formula, source, unit cell
"Sr8Al7Ga9Si30 (Pm-3n, powder, type I clathrate, 298 K)", measured, a = 10.48 Å
GaNdTe3 (hexagonal), measured, "a = 10.51 Å, c = 6.45 Å"
TlCu3Se2, measured, "a = 15.21 Å, b = 4.01 Å, c = 8.39 Å"
NaCd(H2O)2BP2O8(H2O)0.8 (hexagonal), measured, "a = 9.71 Å, c = 16.14 Å"
"Er2Co7B3 (P6/mmm, 298 K)", measured, a = 5.02 Å
"LuFeCoO4 (R-3m, (1,1)-type)", measured, a = 3.42 Å
"TmHg3 (P63/mmc, Ni3Sn type)", measured, "a = 6.49 Å, c = 4.86 Å"
KMo2P3O13 (δ), measured, "a = 8.85 Å, b = 8.85 Å, c = 10.01 Å"
"Ge (P41212, γ (tP12), metastable, recovered to 1 atm from above 12 GPa, 298 K)", measured, "a = 5.93 Å, c = 6.98 Å"
Ca2ZnSi2O7 (S5_3 type), measured, "a = 7.85 Å, c = 5 Å"
CdDy4S7 (Y5S7 type), measured, "a = 12.84 Å, b = 3.83 Å, c = 11.48 Å"
Mn7(AsO4)2(OH)8 (allactite), measured, "a = 11.03 Å, b = 12.12 Å, c = 5.51 Å"